According to lab measurements, Al (extrapolated to 0 K, 0 K) has an elastic constant C11 of 110 GPa. In the laboratory, EuS (Fm-3m, cubic, 77 K) shows an elastic constant C11 of 131 GPa.